Measured properties

SiC (ceramic, density 3.1 g/cm3, 773 K) by measurement -> thermal conductivity 84 W/(m K)
Y3Al5O12 (Cr-doped laser crystal, 298 K) by measurement -> thermal conductivity 10 W/(m K)
Tl0.22Co4Sb12 (filled skutterudite, lattice part, 298 K) by measurement -> thermal conductivity 2.9 W/(m K)
Pt0.44Rh0.56 (400 K) by measurement -> thermal conductivity 51.9 W/(m K)
C (Fd-3m, diamond, synthetic, 298 K) by measurement -> thermal conductivity 2000 W/(m K)
Gd (polycrystal, 200 K) by measurement -> thermal conductivity 12 W/(m K)
Dy (polycrystal, 173.2 K) by measurement -> thermal conductivity 9 W/(m K)
Ag (under normal conditions) by measurement -> thermal conductivity 429 W/(m K)